Reported measurements

According to lab measurements, Cd (77 K) has a resistivity of 1.6 μΩ cm.

According to lab measurements, K (given as conductivity, 273 K) has a resistivity of 6.2 μΩ cm.

According to lab measurements, TiC has a resistivity of 62 μΩ cm.

In the laboratory, Mg2Pb (Fm-3m, calcium fluoride structure, 298 K) shows a resistivity of 220 μΩ cm.

According to lab measurements, Nb (1300 K) has a resistivity of 52 μΩ cm.

According to lab measurements, W (ideal, residual resistivity subtracted, 160 K) has a resistivity of 2.3 μΩ cm.

According to lab measurements, Sn (along c, 298 K) has a resistivity of 13 μΩ cm.

In the laboratory, Co (bulk metal standard value, 293 K) shows a resistivity of 6.2 μΩ cm.

According to lab measurements, Ga (293 K) has a resistivity of 15 μΩ cm.

In the laboratory, C (graphite, along a, 293 K) shows a resistivity of 36 μΩ cm.

According to lab measurements, NbN0.80 (298 K) has a resistivity of 48 μΩ cm.

In the laboratory, Pu (293 K) shows a resistivity of 146 μΩ cm.

In the laboratory, KC8 (stage 1, conductivity, intercalated graphite, in the basal plane) shows a resistivity of 9.1 μΩ cm.

In the laboratory, In (tetragonal, 273 K) shows a resistivity of 8.4 μΩ cm.

In the laboratory, Ca (polycrystal, 573.2 K) shows a resistivity of 7.8 μΩ cm.

In the laboratory, Ag (dc electrical conductivity) shows a resistivity of 1.6 μΩ cm.

According to lab measurements, Bi (residual resistivity subtracted, 150 K) has a resistivity of 55 μΩ cm.

In the laboratory, Ag (400 K) shows a resistivity of 2.2 μΩ cm.

According to lab measurements, Gd (hexagonal, along c, 298 K) has a resistivity of 118 μΩ cm.

In the laboratory, Hf (polycrystal, α, iodide-process Hf, up to 1.5% Zr, 200 K) shows a resistivity of 27 μΩ cm.

In the laboratory, Cu0.787Ni0.213 (alloy, composition converted from wt%, 300 K) shows a resistivity of 26 μΩ cm.

According to lab measurements, Ni0.747Al0.253 (polycrystal, nominal composition, includes residual resistivity 3.49 uohm cm, 300 K) has a resistivity of 30 μΩ cm.

In the laboratory, LaB6 (Pm-3m, CaB6 type) shows a resistivity of 15 μΩ cm.

According to lab measurements, Pd3B (293 K) has a resistivity of 10 μΩ cm.

According to lab measurements, NbB2 (293 K) has a resistivity of 34 μΩ cm.

According to lab measurements, Al (273 K) has a resistivity of 2.6 μΩ cm.

In the laboratory, Os (cph, ideal resistivity, before heating to 1800 K, 273 K) shows a resistivity of 8.3 μΩ cm.

According to lab measurements, Mg (291 K) has a resistivity of 4.3 μΩ cm.

According to lab measurements, Al (fcc, 293 K) has a resistivity of 2.7 μΩ cm.

In the laboratory, W0.97Re0.03 (3 wt% Re, undoped, 1273 K) shows a resistivity of 38 μΩ cm.

In the laboratory, Sb (at standard temperature, along a) shows a resistivity of 43 μΩ cm.

According to lab measurements, Li0.9906Mg0.0094 (295 K) has a resistivity of 11 μΩ cm.